{"formula": "PbTi0.48Zr0.52O3 (ceramic)", "source": "measured", "ferroelectric Curie temperature [K]": 643}
{"formula": "NH4Al(SO4)2(H2O)12", "source": "measured", "ferroelectric Curie temperature [K]": 71}
{"formula": "BiSBr", "source": "measured", "ferroelectric Curie temperature [K]": 108}
{"formula": "Pb0.94Ge0.06Te (approximate)", "source": "measured", "ferroelectric Curie temperature [K]": 170}
{"formula": "PbFe0.5Nb0.5O3 (ceramic, diffuse transition, from permittivity maximum)", "source": "measured", "ferroelectric Curie temperature [K]": 371}
{"formula": "Sr0.25Ba0.75Nb2O6 (tetragonal)", "source": "measured", "ferroelectric Curie temperature [K]": 472}
{"formula": "RbH2PO4 (KH2PO4 type)", "source": "measured", "ferroelectric Curie temperature [K]": 147}
{"formula": "Bi0.7Ba0.3Fe0.7Ti0.3O3 (morphotropic phase boundary, composition approximate)", "source": "measured", "ferroelectric Curie temperature [K]": 645}